[experimental] (Pt(NH3)4)Cl2 (298.15 K): formation enthalpy = -728 kJ/mol
[experimental] FeO: formation enthalpy = -272 kJ/mol
[experimental] MgS (niningerite, 298.15 K): formation enthalpy = -345.7 kJ/mol
[experimental] Na2B4O7(H2O)10 (borax, monoclinic): formation enthalpy = -6264 kJ/mol
[experimental] NaNO3 (α, 298 K): formation enthalpy = -466.5 kJ/mol
[experimental] CoBr2 (P-3m1, C6, 298 K): formation enthalpy = -232.1 kJ/mol
[experimental] KHSeO3 (polycrystal, 298.15 K): formation enthalpy = -773.49 kJ/mol
[experimental] CrSi2 (298.15 K): formation enthalpy = -77.4 kJ/mol
[experimental] HgO (298 K): formation enthalpy = -90.52 kJ/mol
[experimental] InI3 (298 K): formation enthalpy = -238 kJ/mol
[experimental] InAs (ZnS type, 298 K): formation enthalpy = -57.7 kJ/mol
[experimental] UO2.67 (298 K): formation enthalpy = -1191.6 kJ/mol